Experimental results

compound & method & refractive index \\
\hline
GaAs (at 850 nm, coarsely rounded value) & experiment & 3.5 \\
BeMg3Al8O16 (at 589 nm, taaffeite, greatest principal value) & experiment & 1.723 \\
TiN0.8C0.2 (at 600 nm) & experiment & 1.25 \\
YAlO3 (at 1060 nm, perovskite, along b) & experiment & 1.9118 \\
Mg1.750Fe0.250SiO4 (Pnma, at 589 nm, olivine, natural crystal, Fe includes minor Mn, middle principal value) & experiment & 1.6726 \\
Ca6Si6O17(OH)2 (at 589 nm, xonotlite, middle principal value) & experiment & 1.583 \\
MgSO4(H2O)7 (at 589 nm, orthorhombic, middle principal value) & experiment & 1.4554 \\
KPb2(NbO3)5 (at 589 nm, middle principal value) & experiment & 2.4486 \\
KBr (at 546.1 nm, cubic, 298 K) & experiment & 1.5641 \\
ZnO (at 589 nm, least principal value) & experiment & 2.004 \\
KAlSi2O6 (at 589 nm, leucite, anisotropic crystal) & experiment & 1.51 \\
Mo (at 578 nm, bulk sample) & experiment & 3.18 \\
CaAl2Si3O10(H2O)3 (at 589 nm, scolecite, least principal value) & experiment & 1.513 \\
Cu (at 405 nm, bulk copper) & experiment & 1.0769 \\
AgBr (at 496 nm, 299 K) & experiment & 2.313 \\
NaI (n_infinity, electronic long-wavelength limit) & experiment & 1.73 \\